## CdTe
Experimental results
Knoop hardness: 56 kgf/mm²